By experiment, one obtains for Ra (cubic) a melting point of 696 °C.
Measurements on K2SO4 yield a melting point of 1072 °C.
Measurements on MgCl2(H2O)6 yield a melting point of 115 °C.
By experiment, one obtains for S (yellow) a melting point of 119 °C.